Researchers measured PbTiO3 (at 488 nm, along c, 298 K) and found that its refractive index is 2.7744.
Researchers measured CaMgSi2O6 (C2/c, at 589 nm, diopside, synthetic end-member, middle principal value) and found that its refractive index is 1.6715.
Researchers measured Zr (polycrystal, at 443 nm) and found that its refractive index is 1.4.
Researchers measured GaN (P63mc, at 400 nm, wurtzite) and found that its refractive index is 2.6.
When Na3AsO4(H2O)12 (at 589 nm, anisotropic crystal) is measured, the refractive index is 1.4589.
Researchers measured Pt(NH3)2Cl2 (at 589 nm, middle principal value) and found that its refractive index is 1.778.
When Mg (at 578 nm, in vacuum) is measured, the refractive index is 0.48.
When Fe2O3 (R-3c, at 589 nm, hematite, relative to air, along c) is measured, the refractive index is 2.94.
When Ba0.5Sr0.5TiO3 (film, at 800 nm) is measured, the refractive index is 1.97.
Researchers measured MnSiO3 (at 589 nm, rhodonite, natural gem crystals, approximate, greatest principal value) and found that its refractive index is 1.744.
When Rb2Mn(SO4)2(H2O)6 (at 718 nm, least principal value) is measured, the refractive index is 1.4725.
When Sr0.75Ba0.25Nb2O6 (at 633 nm, tungsten bronze, along c) is measured, the refractive index is 2.2987.
Researchers measured KFe3AlSi3O10(OH)2 (at 589 nm, annite, single index listed) and found that its refractive index is 1.68.
Researchers measured SiC (at 691.1 nm, hexagonal, 298 K) and found that its refractive index is 2.62.
When NH4H2PO4 (at 404.7 nm, tetragonal, along c, 298 K) is measured, the refractive index is 1.4915.
When Ca(UO2)2(PO4)2(H2O)3 (P4/mmm, at 589 nm, meta-autunite (9 A hydrate), tetragonal P4/mmm, along c) is measured, the refractive index is 1.596.
Researchers measured GaAs (at 8263 nm, intrinsic, 298 K) and found that its refractive index is 3.283.
When AlO(OH) (at 589 nm, boehmite, greatest principal value) is measured, the refractive index is 1.66.
When Mg(OH)2 (at 589 nm, brucite, single listed index) is measured, the refractive index is 1.57.
When LiIO3 (at 1529.6 nm, in the basal plane, 298 K) is measured, the refractive index is 1.8482.
Researchers measured MoO3(H2O)2 (P21/c, at 589 nm, sidwillite, middle principal value) and found that its refractive index is 2.21.
Researchers measured SiO2 (amorphous, film, CVD) and found that its refractive index is 1.46.
When CaMoO4 (powellite) is measured, the refractive index is 2.
When Al2SiO5 (P-1, at 589 nm, kyanite, middle principal value) is measured, the refractive index is 1.722.
When CdS (at 630 nm, hexagonal 6mm, along c) is measured, the refractive index is 2.48.
When Mg7Si8O22(OH)2 (Pnma, at 589 nm, anthophyllite, least principal value) is measured, the refractive index is 1.587.
Researchers measured KAlSi2O6 (at 589 nm, leucite, single mean value for anisotropic crystal) and found that its refractive index is 1.51.
When Mg(UO2)2(PO4)2(H2O)8 (at 589 nm, saléeite, least principal value) is measured, the refractive index is 1.559.
When Zn3(PO4)2(H2O)4 (at 589 nm, least principal value) is measured, the refractive index is 1.574.
Researchers measured Mn4AsSi3O12(OH) (P21/c, tiragalloite, white light, least principal value) and found that its refractive index is 1.745.
When NaCl (Fm-3m, at 760.8 nm, rock salt, 293 K) is measured, the refractive index is 1.5368.
When K2(UO2)2(VO4)2(H2O)3 (at 589 nm, carnotite, middle principal value) is measured, the refractive index is 1.92.